Experimental results

Researchers measured Si (for Ag-H complex) and found that its defect level below the conduction band is 0.45 eV. When Si (interstitial Ti, trap E40, apparent activation energy, for Ti) is measured, the defect level below the conduction band is 0.08 eV. Researchers measured Si (donor, singly ionized S center, for S) and found that its defect level below the conduction band is 0.61 eV. When ZnO (donor, interstitial, for Li) is measured, the defect level below the conduction band is 0.05 eV. Researchers measured InP (electron trap, n-type, LEC-grown, after rapid thermal annealing, for P vacancy) and found that its defect level below the conduction band is 0.43 eV. When SiC (4H, acceptor, V4+/V3+, for V) is measured, the defect level below the conduction band is 0.97 eV. Researchers measured Si (double acceptor, -/2- transition, substitutional, for Zn) and found that its defect level below the conduction band is 0.52 eV. When ZnO (donor, neutral Zn interstitial (first ionisation), approximate, for Zn interstitial) is measured, the defect level below the conduction band is 0.05 eV. Researchers measured GaN (carbon-related, for C) and found that its defect level below the conduction band is 3 eV. Researchers measured Si (acceptor, for vacancy-oxygen-hydrogen complex (VOH)) and found that its defect level below the conduction band is 0.32 eV. When GaAs (deep acceptor, semi-insulating, Arrhenius activation energy (extrapolated to 0 K), mean of several samples, for Cr) is measured, the defect level below the conduction band is 0.78 eV. When GaAs (deep donor EL2, As on Ga site, for As antisite) is measured, the defect level below the conduction band is 0.75 eV. When Ge (donor, (0/+), n-type, electron-irradiated, for self-interstitial) is measured, the defect level below the conduction band is 0.08 eV. When SiC (4H, 3- charge state, semi-insulating, for silicon vacancy) is measured, the defect level below the conduction band is 1.15 eV. Researchers measured Si (acceptor, -/0 transition, approximate, for divacancy) and found that its defect level below the conduction band is 0.42 eV. When ZnO (P63mc, wurtzite, donor, approximate, for Zn interstitial) is measured, the defect level below the conduction band is 0.2 eV.